Mg2SiO4 (olivine, O2 site, for O, 1548 to 1901 K) | measured | diffusion prefactor D0 0.0035 cm²/s